Measured properties

As measured, S (S6·S10, mean within S10 molecules, for S-S, 163 K) is found to have a bond length of 2.1 Å. As measured, Cr2O3 (R-3c, corundum, shorter of two Cr-O distances, for Cr-O) is found to have a bond length of 2 Å. Ho2O3 (for Ho-O) was studied experimentally, and its bond length equals 2.3 Å. U (complex, for U-U) was studied experimentally, and its bond length equals 2.8 Å.